Experiments find that Y2O3 (polycrystal, cubic) has a Knoop hardness of 650 kgf/mm².
Experiment gives SiO2 (quartz, in the basal plane) a Knoop hardness of 710 kgf/mm².
Experiment gives TiN (cubic) a Knoop hardness of 2100 kgf/mm².
Experiments find that ZrB2 (ceramic, HK0.1, density above 95%, 473 K) has a Knoop hardness of 1850 kgf/mm².
Experiment gives MnS (Fm-3m, (110) face, rocksalt, along [1-11]) a Knoop hardness of 194 kgf/mm².
Experiments find that CaSO4(H2O)2 (gypsum) has a Knoop hardness of 50 kgf/mm².
Experiments find that Y2O3 (ceramic, cubic, 25 g load, within grains, density 4.99 g/cm3) has a Knoop hardness of 490 kgf/mm².
Experiments find that SiC (300 K) has a Knoop hardness of 3300 kgf/mm².
Experiments find that Cu (film, electroplated copper test block, 25 gf load) has a Knoop hardness of 126 kgf/mm².
Experiments find that Gd3Ga5O12 (Ia-3d, garnet) has a Knoop hardness of 1100 kgf/mm².
Experiment gives SiO2 (amorphous, Infrasil, approximate value) a Knoop hardness of 470 kgf/mm².
Experiments find that Al2O3 (R-3c, corundum, melt grown, indenter axis perpendicular to c, before thermal treatment, in the basal plane) has a Knoop hardness of 2720 kgf/mm².